Experimental results

In the laboratory, Fe0.25Co0.75 (extrapolated to 0 K) shows a saturation moment per atom of 2.14 μB.